Values from experiment

## SiO2 (quartz, in the basal plane, 600 K)
Lab-measured results
thermal conductivity: 3.5 W/(m K)